B4C (HK 0.1, approximate) was studied experimentally, and its Knoop hardness equals 3000 kgf/mm².